Values from experiment

NaKMnSi4O10 (manaksite) by measurement -> unit cell a = 6.993 Å, b = 8.219 Å, c = 10.007 Å